Cr2GaC has no bandgap: it is a metal. The bandgap in SrGa2S4 amounts to about 4.4 eV.